Experimental results

formula, source, melting point [°C]
"Ag2S (α, cubic)", experimental, 825